Laboratory data

By experiment, one obtains for AlSb (cubic) an elastic constant C12 of 43.4 GPa.
By experiment, one obtains for CaF2 (293 K) an elastic constant C12 of 46 GPa.